Measured properties

## V (bcc)
Measured results
melting point: 1919 °C

## SnF2 (monoclinic)
Measured results
melting point: 219 °C

## AlBr3
Measured results
melting point: 97.4 °C

## HBr (solid)
Measured results
melting point: -86 °C